Reported measurements

## TlSCN (orthorhombic)
Measured results
unit cell: a = 6.8 Å, b = 6.78 Å

## KBe(NH2)3
Measured results
unit cell: a = 12.88 Å, b = 11.21 Å, c = 13.19 Å